[experimental] Na3AsO3S(H2O)12 (213 K): unit cell = a = 9.22 Å, b = 12.831 Å, c = 13.906 Å
[experimental] NaCa2Al5Si5O20(H2O)6 (thomsonite): unit cell = a = 13.089 Å, b = 13.047 Å, c = 13.218 Å
[experimental] DyCrO4 (I41/amd, zircon type): unit cell = a = 7.141 Å, c = 6.269 Å
[experimental] DyBa2Cu3O6.25 (film, 123 structure, c-oriented MBE film on MgO, as grown without ozone, oxygen content inferred from c, films typically contain Mo and As impurities): unit cell = c = 11.863 Å
[experimental] Fe2B (tI12): unit cell = a = 5.11 Å
[experimental] (YS)1.23NbS2 (YS (Q) subcell of misfit layer compound): unit cell = a = 5.393 Å, b = 5.658 Å, c = 22.284 Å
[experimental] Eu1.2Ba1.8Cu3O7.18 (tetragonal 1-2-3): unit cell = a = 3.873 Å, c = 11.631 Å
[experimental] ThBC (P4122): unit cell = a = 3.762 Å, c = 25.246 Å
[experimental] Ag3SbS3 (R3c, pyrargyrite, proustite type): unit cell = a = 11.04 Å, c = 8.72 Å
[experimental] SiF4 (I-43m, powder, body-centred cubic): unit cell = a = 5.41 Å
[experimental] GdCo4B (P6/mmm, CeCo4B type, 298 K): unit cell = a = 5.034 Å
[experimental] CuFe2F8(H2O)2: unit cell = a = 7.541 Å, b = 7.501 Å, c = 13.027 Å
[experimental] Be22Mo (face-centred cubic): unit cell = a = 11.634 Å
[experimental] K2Cr2O7 (α): unit cell = a = 7.5 Å, b = 13.4 Å, c = 7.38 Å
[experimental] RuSr2Gd1.4Ce0.6Cu2O10 (I4/mmm, polycrystal, Ru-1222, oxygen-deficient O10-δ, nominal Ce content): unit cell = c = 28.57 Å
[experimental] Sr(Zn0.33Ta0.67)O3 (P-3m1, hexagonal ordered Ba(Sr0.33Ta0.67)O3 type): unit cell = a = 5.664 Å, c = 6.951 Å
[experimental] DyNiGa4 (YNiAl4 type): unit cell = a = 4.075 Å, b = 15.22 Å, c = 6.555 Å
[experimental] UB2 (P6/mmm, AlB2 type): unit cell = a = 3.133 Å, c = 3.987 Å
[experimental] GdS: unit cell = a = 5.563 Å
[experimental] ZnO (P63mc, wurtzite): unit cell = a = 3.253 Å, c = 5.213 Å
[experimental] BaLaB9O16 (monoclinic, C-centred): unit cell = a = 13.697 Å, b = 7.907 Å, c = 16.315 Å
[experimental] Ba(UO2)3(MoO4)4(H2O)4: unit cell = a = 17.797 Å, b = 11.975 Å, c = 23.33 Å
[experimental] GaN (P63mc, wurtzite): unit cell = a = 3.188 Å
[experimental] Ba0.97Sr0.03TiO3 (ceramic, tetragonal): unit cell = a = 3.99 Å, c = 4.019 Å